Experimental results

[experimental] AmO1.5 (hexagonal, 298 K): formation enthalpy = -845 kJ/mol
[experimental] Ni5Si2 (298 K): formation enthalpy = -302 kJ/mol